PrNi5 (P6/mmm, Zn5Ca type) | lab-measured | unit cell a = 4.95 Å, c = 3.97 Å
Ba(Nd0.5Re0.5)O3 (Fm-3m, (NH4)3FeF6 type ordered perovskite) | lab-measured | unit cell a = 8.51 Å
BaFe1.85Cr0.15As2 (I4/mmm, powder, ThCr2Si2 type, tetragonal, 298 K) | lab-measured | unit cell a = 3.962 Å, c = 13.173 Å
BaBi2Ta2O9 | lab-measured | unit cell c = 25.5 Å
MnAl (P4/mmm, L1_0) | lab-measured | unit cell a = 3.94 Å, c = 3.58 Å
UGa3 (Pm-3m, Cu3Au type) | lab-measured | unit cell a = 4.249 Å
PtZn (tP4) | lab-measured | unit cell a = 4.04 Å
TiAl3 (tetragonal) | lab-measured | unit cell a = 3.846 Å, c = 8.594 Å
K2Al2P8O24 (Ga2K2P8O24 type) | lab-measured | unit cell a = 5.07 Å, b = 12.266 Å, c = 16.51 Å
Cu3Al (orthorhombic) | lab-measured | unit cell a = 4.52 Å, b = 5.21 Å, c = 4.23 Å
Cu3.39Fe0.61S4 (P-3m1, nukundamite) | lab-measured | unit cell a = 3.78 Å, c = 11.2 Å
TiO2 (brookite, 298 K) | lab-measured | unit cell a = 9.174 Å, b = 5.439 Å, c = 5.163 Å
Y (P63/mmc, hcp, along c) | lab-measured | unit cell c = 5.732 Å
CdS (F-43m, zincblende, 300 K) | lab-measured | unit cell a = 5.83 Å
Ba5(PO4)3Cl (P63/m, alforsite) | lab-measured | unit cell c = 7.64 Å
K2Mn(SO4)2(H2O)4 (leonite type) | lab-measured | unit cell a = 12.03 Å
SnSe2 | lab-measured | unit cell a = 3.81 Å, c = 6.14 Å
Ca(IO3)2 (lautarite) | lab-measured | unit cell a = 7.28 Å, b = 11.3 Å, c = 7.148 Å
Al2O3 (sapphire) | lab-measured | unit cell a = 4.748 Å, c = 12.97 Å
CaMgSi2O6 (diopside, at 1 atm) | lab-measured | unit cell a = 9.746 Å, b = 8.92 Å, c = 5.252 Å
Na2ZrSi3O9(H2O)2 (catapleiite) | lab-measured | unit cell a = 12.779 Å, b = 7.419 Å, c = 20.157 Å
Mg(BH4)2(NH3)2(NH3BH3) (P4bm, tetragonal P4bm) | lab-measured | unit cell a = 9.464 Å, c = 5.523 Å
Zn (hP2) | lab-measured | unit cell a = 2.67 Å
NbF5 (MoF5 type, monoclinic) | lab-measured | unit cell a = 9.63 Å, b = 14.43 Å, c = 5.12 Å
PbBi4Se0.7Te6.3 (trigonal, annealed at 500 C and quenched) | lab-measured | unit cell a = 4.38 Å, c = 23.9 Å
ThC0.06 (Fm-3m, fcc, A1, carbon-saturated α-Th, cooled from 1500 °C) | lab-measured | unit cell a = 5.12 Å
TmCoB4 (298 K) | lab-measured | unit cell a = 5.858 Å, b = 11.31 Å, c = 3.342 Å
SiC (21R, hexagonal axes) | lab-measured | unit cell a = 3.073 Å, c = 52.78 Å
CaAl2Si3O10(H2O)3 (scolecite, pseudo-orthorhombic Fd setting) | lab-measured | unit cell a = 18.508 Å, b = 18.981 Å, c = 6.527 Å
Ni3P (I-4, Ni3P type) | lab-measured | unit cell a = 8.95 Å, c = 4.39 Å
Cs2NaTmCl6 (Fm-3m, cubic elpasolite, 300 K) | lab-measured | unit cell a = 10.686 Å
In2S3 (film, cubic, Sn-doped, Sn:In 0.75% in spray solution, 298 K) | lab-measured | unit cell a = 10.696 Å